Measured properties

formula & method & band gap [eV] \\
\hline
InSb (direct, 298 K) & experiment & 0.2 \\
GaSe (ε, direct, 298 K) & experiment & 2.0 \\
AlN & experiment & 6.0 \\
P (monolayer, black phosphorus (phosphorene), direct, approximate) & experiment & 2.0 \\
In0.03Ga0.97As0.99N0.01 (film, approximate, n-type MOCVD base layer) & experiment & 1.2 \\
Hg0.8Cd0.2Te (F-43m, zincblende, 77 K) & experiment & 0.1 \\
HfO2 (film, lower of two thresholds, phase not identified, photoconductivity threshold) & experiment & 5.6 \\
GdAlO3 (film, orthorhombic, IPE and XPS) & experiment & 6.7 \\
FePS (P21/c, ceramic, arsenopyrite type, thermal gap, from data above 500 K, resistivity versus temperature) & experiment & 0.2 \\
KTaO3 (n-type electrode) & experiment & 3.5 \\
BN (cubic, indirect) & experiment & 6.2 \\
Mg2Ge (indirect, 300 K) & experiment & 0.5 \\
Cu2O & experiment & 2.0 \\
As2Se3 (indirect) & experiment & 2.1 \\
Ag2S (α, monoclinic, approximate, 298 K) & experiment & 1.0 \\
BaO & experiment & 3.8 \\